Values from experiment

## CdS
Measured results
Poisson's ratio: 0.38

## Au (quasi-isotropic, 298 K)
Measured results
Poisson's ratio: 0.4269

## Ta
Measured results
Poisson's ratio: 0.337

## TiO2 (ceramic, tetragonal, polycrystal average computed from measured single-crystal data, 293 K)
Measured results
Poisson's ratio: 0.268

## NbC0.964 (polycrystal, hot-pressed, adjusted to zero porosity, 298 K)
Measured results
Poisson's ratio: 0.23

## Pt ((111) face, in-plane ratio of (111) plane, from elastic compliances)
Measured results
Poisson's ratio: 0.45

## Si3N4 (298 K)
Measured results
Poisson's ratio: 0.25

## Tm2O3 (1269 K)
Measured results
Poisson's ratio: 0.285

## U (polycrystal, alpha, as cast, 298 K)
Measured results
Poisson's ratio: 0.23

## La2Zr2O7
Measured results
Poisson's ratio: 0.28

## Ge (n-type, stress along [111], along [111], 298 K)
Measured results
Poisson's ratio: 0.156

## SiO2 (quartz, -S13/S11, stress along a, contraction along c, along a, 298 K)
Measured results
Poisson's ratio: 0.1

## SiC (ceramic, sintered and hot isostatically pressed, 293 K)
Measured results
Poisson's ratio: 0.16

## AgCl0.566Br0.434 (Fm-3m, rock salt, Hill average of single-crystal constants, 298 K)
Measured results
Poisson's ratio: 0.405

## Pb (polycrystal, rolled)
Measured results
Poisson's ratio: 0.43

## Si (single-crystal ratio nu12, stress along cube edge, along [100])
Measured results
Poisson's ratio: 0.281

## Al (isotropic)
Measured results
Poisson's ratio: 0.32

## Ti (polycrystal, commercial purity, grade 1, 298 K)
Measured results
Poisson's ratio: 0.34

## (K0.475Na0.475Li0.05)(Nb0.92Ta0.05Sb0.03)O3 (ceramic, poled, with 0.4 wt% CeO2 and 0.4 wt% MnO2 added)
Measured results
Poisson's ratio: 0.39

## BeO (ceramic)
Measured results
Poisson's ratio: 0.25

## Be (293 K)
Measured results
Poisson's ratio: 0.05

## Zr0.83Ce0.17O2 (P42/nmc, ceramic, tetragonal, 99.9% dense)
Measured results
Poisson's ratio: 0.322

## RbBr (adiabatic, Hill average of single-crystal elastic constants, 298 K)
Measured results
Poisson's ratio: 0.296

## Cu (annealed)
Measured results
Poisson's ratio: 0.343

## Pt0.678Rh0.322 (20 wt% Rh, 673 K)
Measured results
Poisson's ratio: 0.351

## Tl (polycrystal, hexagonal, derived from measured elastic moduli)
Measured results
Poisson's ratio: 0.45

## CaMgSi2O6 (C2/c, diopside)
Measured results
Poisson's ratio: 0.26

## Cr3C2 (orthorhombic)
Measured results
Poisson's ratio: 0.22

## Al (polycrystal, value given for Al and Al alloys, 298 K)
Measured results
Poisson's ratio: 0.31

## H2O (hexagonal ice, Hill average from single-crystal elastic constants, 257 K)
Measured results
Poisson's ratio: 0.317

## Pb(Mg0.3333Nb0.6667)0.7Ti0.3O3 (ceramic, after DC poling)
Measured results
Poisson's ratio: 0.395

## ZrC (polycrystal, cubic, 293 K)
Measured results
Poisson's ratio: 0.196